Measurements on Zr (N2,3, for Zr) yield a core-level binding energy of 29 eV.
By experiment, one obtains for CuAl0.99Eu0.01O2 (delafossite, Al 2p, C 1s at 284.6 eV, electrospun fibres, for Al) a core-level binding energy of 73.54 eV.
By experiment, one obtains for TiN (2p3/2, for Ti) a core-level binding energy of 455.8 eV.
Measurements on Zn (3d, approximate, relative to Fermi edge, for Zn) yield a core-level binding energy of 10 eV.
Measurements on Tl (5d3/2, for Tl) yield a core-level binding energy of 14.53 eV.
Measurements on CsCl (5p, relative to vacuum, charging corrected, for Cs) yield a core-level binding energy of 15 eV.
Measurements on Ru (3d5/2, for Ru) yield a core-level binding energy of 280.2 eV.
By experiment, one obtains for KCl (3p, for K) a core-level binding energy of 17.7 eV.